The accepted value for the band gap of ZrSe2 is around 1.2 eV.

What is the band gap of Zr2Co? It has none, as it is a metal.